How wide is the forbidden gap in AgGaGe2Se6? It's around 2.15 eV.

What is the forbidden gap of LaSe? It has none, as it is a metal.